Experimental results

| compound | static permittivity, experimental |
|---|---|
| KCl (Fm-3m, sylvite, at 400 MHz) | 4.75 |
| PbTiO3 (film, epitaxial, sputtered on MgO (100)) | 97 |
| Al2O3 (ceramic, at 1 MHz, low porosity, 300 K) | 10 |
| RbBr (bulk) | 4.7 |
| TlCl | 31.9 |
| ZnTiO3 (ceramic, hexagonal, at about 10 GHz, possibly with sintering aid) | 19 |
| Ba4(La0.14Sm0.7Bi0.16)9.333Ti18O54 (ceramic, at 4.3 GHz) | 111.4 |
| PbCa0.25Mn0.25Ta0.5O3 (ceramic, pyrochlore type, anion-deficient, at 300 MHz, 298 K) | 80 |
| Eu2(MoO4)3 (298 K) | 9.5 |
| Ca0.4Sm0.4TiO3 (ceramic, at 5 GHz) | 94.5 |
| ZnS (polycrystal, static (DC), 298 K) | 8.7 |
| C (Fd-3m, diamond, natural mineral, impurities and moisture may affect value) | 5.7 |
| Al2O3 (sapphire, along c) | 11.54 |
| PbTe (from infrared data, 298 K) | 450 |
| BaTiO3 (ceramic, poled industrially pure ceramic, clamped, along poling axis, along c) | 1256 |
| Ba3MgNb2O9 (ceramic, at microwave frequency, slightly Mg-deficient (x = 0.02 in Ba(Mg1/3-xNb2/3)O3-d), sintered at 1450 C) | 32 |